K2Cr2O7 (at 589 nm, greatest principal value, 298 K) | measured | refractive index 1.8197
KUO2AsO4(H2O)4 (at 589 nm, least principal value) | measured | refractive index 1.57
SiO2 (amorphous, at 365 nm) | measured | refractive index 1.474
BeAlSiO4(OH) (at 589 nm, euclase, single value) | measured | refractive index 1.655
NH4Cl (at 686 nm, solid) | measured | refractive index 1.6326
BaTiO3 (at 600 nm, in the basal plane, 298 K) | measured | refractive index 2.44
CoSeO3(H2O)2 (at 589 nm, cobaltomenite, single value for biaxial crystal) | measured | refractive index 1.728
SiO2 (P222, at 589 nm, tridymite (low, orthorhombic), middle principal value) | measured | refractive index 1.47
Bi12SiO20 (at 633 nm, cubic, point group 23) | measured | refractive index 2.54
Ta2O5 (film, at 550 nm) | measured | refractive index 2.1
Cu (film, at 650 nm, thick annealed film) | measured | refractive index 0.13
TiO2 (P42/mnm, at 620 nm, rutile, along c) | measured | refractive index 2.88
CaCO3 (R-3c, at 656.3 nm, calcite, relative to air, along c, 291 K) | measured | refractive index 1.4846
AgGaS2 (long-wavelength electronic limit n_inf, extrapolated, in the basal plane) | measured | refractive index 2.408
Ca2B5SiO9(OH)5 (at 589 nm, howlite, least principal value) | measured | refractive index 1.586
Fe3(PO4)2(OH)2 (P21/c, at 589 nm, barbosalite, greatest principal value) | measured | refractive index 1.835
Ti (at 450 nm, thin-film databook value) | measured | refractive index 2.04
KCl (293 K) | measured | refractive index 1.48
CaLiAl2(Si2BeAl)O10(OH)2 (at 589 nm, bityite, least principal value) | measured | refractive index 1.65
Y3Ga5O12 (at 589 nm) | measured | refractive index 1.919
SiC (at 632.8 nm, hexagonal, in the basal plane, 298 K) | measured | refractive index 2.6351
RbCl (at 589 nm, cubic) | measured | refractive index 1.4936
HgO (at 589 nm, montroydite, orthorhombic, single value) | measured | refractive index 2.5
NaSiNdO4 (at 589 nm, in the basal plane) | measured | refractive index 1.889